{"formula": "Ni0.9875Fe0.0125 (polycrystal)", "source": "experimental", "Curie temperature [°C]": 364}
{"formula": "Fe0.532Ni0.468", "source": "experimental", "Curie temperature [°C]": 480}
{"formula": "Co0.06Fe1.94O3 (powder)", "source": "experimental", "Curie temperature [°C]": 525}
{"formula": "Fe3O4 (magnetite)", "source": "experimental", "Curie temperature [°C]": 580}
{"formula": "Fe3C (θ)", "source": "experimental", "Curie temperature [°C]": 230}
{"formula": "Ni3Fe (on heating, initially disordered, peak partly masked by ordering)", "source": "experimental", "Curie temperature [°C]": 590}
{"formula": "NiFe2O4 (spinel)", "source": "experimental", "Curie temperature [°C]": 590}
{"formula": "CuFe2O4 (spinel)", "source": "experimental", "Curie temperature [°C]": 455}
{"formula": "Fe2C (Hagg carbide (χ), carbide phase formed in steel by tempering or deformation)", "source": "experimental", "Curie temperature [°C]": 265}
{"formula": "MgFe2O4 (Fd-3m, polycrystal, spinel, slowly cooled from 1200 C)", "source": "experimental", "Curie temperature [°C]": 375}
{"formula": "Fe0.71Ni0.29 (polycrystal, approximate)", "source": "experimental", "Curie temperature [°C]": 60}
{"formula": "Mn0.58Zn0.42Fe2O4 (ceramic)", "source": "experimental", "Curie temperature [°C]": 150}
{"formula": "CuFe2O4 (tetragonal)", "source": "experimental", "Curie temperature [°C]": 455}
{"formula": "Mn0.35Co0.15Al0.50 (Pm-3m, kappa phase (CsCl type))", "source": "experimental", "Curie temperature [°C]": 142}
{"formula": "CrO2 (P42/mnm, rutile, approximate)", "source": "experimental", "Curie temperature [°C]": 120}
{"formula": "Mg1.0667Fe1.9Nb0.0333O4 (Fd-3m, ceramic, spinel, slowly cooled from 1200 C)", "source": "experimental", "Curie temperature [°C]": 340}
{"formula": "Fe3O4 (magnetite, natural, graphical method tending slightly high)", "source": "experimental", "Curie temperature [°C]": 583}
{"formula": "MnSb (P63/mmc, film, NiAs type, sputtered film after rapid thermal annealing)", "source": "experimental", "Curie temperature [°C]": 220}
{"formula": "Ba2Zn2Fe12O22 (Y-phase hexagonal ferrite)", "source": "experimental", "Curie temperature [°C]": 101}
{"formula": "Ca4Fe14O25 (structure II, hexagonal P-3c, stabilised by small substitutions)", "source": "experimental", "Curie temperature [°C]": 175}
{"formula": "Mn3Ge2 (ferromagnetic Curie point)", "source": "experimental", "Curie temperature [°C]": 10}
{"formula": "Ni0.488Fe0.512", "source": "experimental", "Curie temperature [°C]": 470}
{"formula": "BaFe12O19 (hexagonal ferrite)", "source": "experimental", "Curie temperature [°C]": 430}
{"formula": "Fe62.5Ga37.5 (Pm-3m, L1_2, approximate)", "source": "experimental", "Curie temperature [°C]": 490}